Measured properties

| compound | electron mobility [cm²/(V s)], measured |
|---|---|
| AlAs (zincblende, 300 K) | 280 |
| Se (293 K) | 2 |
| Bi1.04Cu1.05Se0.99Br0.01O (1.6e+17 carriers per cm³, n-type at this temperature, mixed conduction, Hall, 573 K) | 7.2 |
| CdTe (applied field 4200 V/cm, drift, 298 K) | 1130 |
| Ga0.65In0.35P (5e+16 carriers per cm³, n-type, vapour-phase epitaxial on (100) GaAs, 300 K) | 500 |
| GaAs (film, n-type MBE, as grown, Nd 3.03e14 and Na 1.37e14 cm-3, Hall, 77 K) | 124600 |
| SnS2 (n-type, Hall) | 18 |
| GeSe2 (amorphous, drift, 298 K) | 0.14 |